formula, source, magnetic order
"EuFeO3 (orthorhombic distorted perovskite, Fe spins slightly canted, weak ferromagnetism)", lab-measured, antiferromagnetic
"CuBrSr2Nb3O10 (P4/mmm, helical)", lab-measured, antiferromagnetic
"Sr2Fe0.9V0.1MoO6 (I4/m, powder, tetragonal double perovskite)", lab-measured, ferrimagnetic
"FeRh (Pm-3m, CsCl type, low-temperature phase, ferromagnetic above first-order transition)", lab-measured, antiferromagnetic
TbH2.18, lab-measured, antiferromagnetic
Mn (low temperature), lab-measured, antiferromagnetic
Nd (hc stacking), lab-measured, antiferromagnetic
Co2HfAl, lab-measured, ferromagnetic
PrCu3Fe4O12 (perovskite), lab-measured, antiferromagnetic
MnBi (room-temperature phase), lab-measured, ferromagnetic
"Y0.33Co0.67 (amorphous, film)", lab-measured, ferromagnetic
"Mn3GaC (antiperovskite, ground state below about 150 K; ferromagnetic between about 150 and 250 K)", lab-measured, antiferromagnetic
"EuMo6S8 (Chevrel phase, complex)", lab-measured, antiferromagnetic
"NaV2O4 (incommensurate, helical structure proposed, 4.2 K)", lab-measured, antiferromagnetic
Cr2Se3 (rhombohedral), lab-measured, antiferromagnetic
Fe2O3 (maghemite (gamma)), lab-measured, ferrimagnetic